Values from experiment

By experiment, one obtains for CuBiS2 (298 K) a formation enthalpy of -138.2 kJ/mol.
By experiment, one obtains for VN a formation enthalpy of -220 kJ/mol.
Measurements on CdS (298 K) yield a formation enthalpy of -161.9 kJ/mol.
Measurements on SbF3(NH3) yield a formation enthalpy of -1010 kJ/mol.
By experiment, one obtains for CaC2 (C11, 298 K) a formation enthalpy of -62.7 kJ/mol.
Measurements on Ag2Te (298.15 K) yield a formation enthalpy of -36 kJ/mol.
By experiment, one obtains for NaH (cubic, 298 K) a formation enthalpy of -56.5 kJ/mol.
By experiment, one obtains for AlBr3 a formation enthalpy of -495 kJ/mol.
Measurements on NH4NO3 (Pmmn, G0_11 orthorhombic, 298 K) yield a formation enthalpy of -365.1 kJ/mol.
By experiment, one obtains for (UO2)3(PO4)2 (298 K) a formation enthalpy of -5491.3 kJ/mol.
Measurements on MoSi2 (tetragonal) yield a formation enthalpy of -131.9 kJ/mol.
By experiment, one obtains for Cr8O21 (298 K) a formation enthalpy of -4743.6 kJ/mol.